Values from experiment

Sm0.5Li0.25Na0.25TiO3 (ceramic, at microwave frequency) | measured | static permittivity 90
NH4H2PO4 (along c, 155 K) | measured | static permittivity 20
SrTiO3 (film, at 1 kHz, zero bias, 2.5 um film, 298 K) | measured | static permittivity 300
Ta2O5 (amorphous, film, anodic, at 0.1-50 kHz) | measured | static permittivity 25
Pb0.988(Ti0.48Zr0.52)0.976Nb0.024O3 (ceramic, perovskite, tetragonal, poled, free (constant stress), c = poling axis, along c) | measured | static permittivity 1700
Ca0.7La0.15Nd0.15Ti0.7Al0.3O3 (ceramic, at microwave frequency) | measured | static permittivity 42
BaTiO3 (ceramic, poled, perpendicular to poling axis, constant stress) | measured | static permittivity 1620
RbHSO4 (eps22, at 100 kHz, 298 K) | measured | static permittivity 8